Reported measurements

Experiments find that Ca5H2(AsO4)4(H2O)9 (guerinite) has a density of 2.68 g/cm³.